Task: give the experimental result for Sb2S3.
Answer: heat capacity 119.8 J/(mol K)

Task: give the experimental result for Ir (298 K).
Answer: heat capacity 24.99 J/(mol K)

Task: give the experimental result for Fe3O4 (magnetite, 300 K).
Answer: heat capacity 152.15 J/(mol K)

Task: give the experimental result for Be (mean over 0-100 C, 273 to 373 K).
Answer: heat capacity 16.45 J/(mol K)

Task: give the experimental result for ZnCl2 (271 K).
Answer: heat capacity 70.2 J/(mol K)

Task: give the experimental result for CrSi2 (bulk sample, 300 K).
Answer: heat capacity 60.37 J/(mol K)

Task: give the experimental result for Mg3N2 (Ia-3, 298 K).
Answer: heat capacity 104.6 J/(mol K)

Q: What heat capacity has been measured for Cu(NO3)2(H2O)6 (298 K)?
A: 415 J/(mol K).

Q: What heat capacity has been measured for ZnO (P63mc, wurtzite, 300 K)?
A: 42.6 J/(mol K).

Task: give the experimental result for Ni3(AsO4)2 (298.15 K).
Answer: heat capacity 265.4 J/(mol K)

Task: give the experimental result for Cs (298 K).
Answer: heat capacity 32.2 J/(mol K)

Q: What heat capacity has been measured for PbCl2?
A: 77.28 J/(mol K).

Task: give the experimental result for NaAlCO3(OH)2 (dawsonite, 298.15 K).
Answer: heat capacity 142.59 J/(mol K)

Task: give the experimental result for LiNbO3.
Answer: heat capacity 90 J/(mol K)

Q: What heat capacity has been measured for Zn (P63/mmc, hcp, 298 K)?
A: 25.3 J/(mol K).

Task: give the experimental result for Sn (white, tetragonal).
Answer: heat capacity 27.3 J/(mol K)

Q: What heat capacity has been measured for PbF2 (β, 298.15 K)?
A: 74.266 J/(mol K).

Q: What heat capacity has been measured for PbS (Fm-3m, galena, 289 to 324 K)?
A: 49 J/(mol K).

Task: give the experimental result for Lu (hexagonal).
Answer: heat capacity 26.2 J/(mol K)

Q: What heat capacity has been measured for Be (approximate, constant pressure)?
A: 17.7 J/(mol K).

Task: give the experimental result for Al (fcc, mean over 273-373 K, 273 to 373 K).
Answer: heat capacity 24.7 J/(mol K)

Q: What heat capacity has been measured for HgTe (300 K)?
A: 53.8 J/(mol K).

Task: give the experimental result for Ca3Al2O6 (296.54 K).
Answer: heat capacity 210 J/(mol K)

Task: give the experimental result for TbCl3(H2O)6 (298.15 K).
Answer: heat capacity 354.4 J/(mol K)